Experimental results

GdB4 (P4/mbm) | measured | unit cell a = 7.133 Å, c = 4.047 Å
Pb0.5Fe3(SO4)2(OH)6 (plumbojarosite, trigonal) | measured | unit cell c = 33.675 Å
Zn2Ho8(SiO4)6O2 (P63/m) | measured | unit cell a = 9.28 Å, c = 6.67 Å
ZnO (hexagonal) | measured | unit cell a = 3.252 Å, c = 5.213 Å
In2MgO4 (Fd-3m, spinel) | measured | unit cell a = 8.828 Å
LiNbO3 (stoichiometric) | measured | unit cell a = 5.147 Å, c = 13.856 Å
K2WF8 (cubic) | measured | unit cell a = 10.03 Å
PuCl3 (P63/m, Y(OH)3 type) | measured | unit cell a = 7.395 Å, c = 4.246 Å
Fe2O3 (R-3c, α, corundum, 298 K) | measured | unit cell c = 13.749 Å
PtTe2 (P-3m1, CdI2 type, 864 K) | measured | unit cell a = 4.039 Å, c = 5.303 Å
Na2Mn5FeAl(PO4)6 (bobfergusonite, natural mineral, P21/n setting) | measured | unit cell a = 12.776 Å, b = 12.488 Å, c = 11.035 Å
In5Sn8Sb13Se35 (monoclinic) | measured | unit cell a = 31.706 Å, b = 4.05 Å, c = 26.434 Å
Na0.46Bi0.46Ba0.08TiO3 (P4mm, ceramic, tetragonal perovskite) | measured | unit cell a = 3.875 Å, c = 3.923 Å
CuLuS2 (orthorhombic CuErS2 type) | measured | unit cell a = 6.2 Å, b = 13.43 Å, c = 3.86 Å
YbB100 (cubic) | measured | unit cell a = 23.422 Å
MgTi2O5 (pseudobrookite type, Bbmm setting, quenched from 973 K) | measured | unit cell a = 9.729 Å, b = 10.006 Å, c = 3.742 Å
BaCr2Fe10O19 (P63/mmc, ceramic, M-type hexagonal) | measured | unit cell a = 5.853 Å, c = 22.949 Å
Ce (dhcp) | measured | unit cell a = 3.673 Å, c = 11.802 Å
CaMgSiO4 (monticellite) | measured | unit cell a = 4.815 Å, b = 11.08 Å, c = 6.37 Å
TaNi3 (D0a) | measured | unit cell a = 5.11 Å, b = 4.25 Å, c = 4.54 Å
NbN0.80 (P-6m2, powder, WC type, γ, low-N phase limit) | measured | unit cell a = 2.95 Å, c = 2.772 Å
B6Si (orthorhombic) | measured | unit cell a = 14.392 Å, b = 18.267 Å, c = 9.88 Å
Mo2CoB2 (W2CoB2 type) | measured | unit cell a = 7.087 Å, b = 4.564 Å, c = 3.164 Å
BaFe18O27 (P63/mmc, W, 298 K) | measured | unit cell a = 5.88 Å, c = 32.845 Å